| composition | melting point [°C], lab-measured |
|---|---|
| KSnF3 | 310 |
| SeO2 (under pressure, sublimes at 1 atm) | 340 |
| Li2WO4 | 735 |
| Mn2SiO4 (incongruent) | 1323 |
| Ni3B (orthorhombic) | 1175 |
| NbB2 (ε, hexagonal) | 3036 |
| Cu3Si | 859 |
| Cr11Ge19 (incongruent) | 928 |
| ThO2 (approximate) | 3350 |
| Sc2O3 | 2403 |
| BiCl3 | 233.5 |
| Ag2SO4 | 654 |